Laboratory data

compound & method & density [g/cm³] \\
\hline
ZrSiO4 (I41/a, scheelite type) & experiment & 5.2 \\
Fe0.5Mn0.5WO4 (P2/c, wolframite, 298 K) & experiment & 7.4 \\